composition & method & heat capacity [J/(mol K)] \\
\hline
Al2O3 (Alundum (fused alumina), 298 K) & experiment & 79.5 \\
Fe3C (300 K) & experiment & 106.2 \\